Measured properties

| formula | thermal conductivity [W/(cm K)], measured |
|---|---|
| Si (200 K) | 2.66 |